Laboratory data

Task: give the experimental result for HoOF (Fm-3m, fluorite type).
Answer: unit cell a = 5.523 Å

Q: What unit cell has been measured for (NH4)2Cu(SO4)2(H2O)6 (Tutton salt)?
A: a = 9.27 Å, b = 12.44 Å, c = 6.3 Å.

Task: give the experimental result for Na (Im-3m, bcc, not marked as room temperature, probably low temperature).
Answer: unit cell a = 4.225 Å

Task: give the experimental result for Ti3Al5 (P4/mbm, Ti3Ga5 type).
Answer: unit cell a = 11.293 Å, c = 4.038 Å

Q: What unit cell has been measured for K2CeF6 (P-62m, hexagonal)?
A: a = 6.52 Å, c = 3.71 Å.

Q: What unit cell has been measured for Pr0.75Na0.25Mn0.9Fe0.1O3 (powder, orthorhombic perovskite, 298 K)?
A: a = 5.472 Å, b = 5.441 Å, c = 7.694 Å.

Q: What unit cell has been measured for SiB14 (β-rhombohedral boron type, 300 K)?
A: a = 11.13 Å, c = 23.83 Å.

Q: What unit cell has been measured for NbC (face-centred cubic)?
A: a = 4.461 Å.

Q: What unit cell has been measured for Ir (cF4, 298 K)?
A: a = 3.839 Å.

Task: give the experimental result for Ca3Al1.69Fe0.31(OH)12 (Ia-3d, hydrogarnet).
Answer: unit cell a = 12.603 Å

Task: give the experimental result for KAlSiO4 (P63, kalsilite).
Answer: unit cell a = 5.161 Å, c = 8.693 Å

Task: give the experimental result for Zr (ω, hP2, metastable, decompressed).
Answer: unit cell c = 3.109 Å

Task: give the experimental result for LiNa2AlP2 (orthorhombic).
Answer: unit cell a = 11.566 Å, b = 13.592 Å, c = 5.801 Å

Task: give the experimental result for Pt13Al3 (tetragonal).
Answer: unit cell a = 7.698 Å, c = 7.844 Å

Task: give the experimental result for KClO4 (cubic).
Answer: unit cell a = 7.515 Å

Q: What unit cell has been measured for TaSi2 (hexagonal)?
A: a = 4.784 Å.